Experimental results

Task: give the experimental result for NaI (3d5/2, for I).
Answer: core-level binding energy 618.9 eV